Laboratory data

As measured, K2S2O6 (at 405 nm, along c, 298 K) is found to have a refractive index of 1.537. As measured, MnAlCl5 (at 589 nm, greatest principal value) is found to have a refractive index of 1.785. As measured, KMnF3 (at 589 nm) is found to have a refractive index of 1.447. KCa4Si8O20(OH)(H2O)8 (at 589 nm, hydroxyapophyllite, in the basal plane) was studied experimentally, and its refractive index equals 1.542. Ca6Si6O17(OH)2 (at 589 nm, xonotlite, least principal value) was studied experimentally, and its refractive index equals 1.583. SiO2 (quartz, rounded) was studied experimentally, and its refractive index equals 1.5. YAlO3 (at 1060 nm, perovskite, along c) was studied experimentally, and its refractive index equals 1.9346. As measured, GaAs (at 590.4 nm, pseudo-optical function, no overlayer correction) is found to have a refractive index of 3.94. C (at 589 nm, diamond, 298 K) was studied experimentally, and its refractive index equals 2.4173. As measured, Mn2SiO4 (at 589 nm, greatest principal value) is found to have a refractive index of 1.816. As measured, Ca3Fe2(SiO4)3 (Ia-3d, at 589 nm, andradite garnet) is found to have a refractive index of 1.88. MgCl2(H2O)6 (at 589 nm, bischofite, least principal value) was studied experimentally, and its refractive index equals 1.495.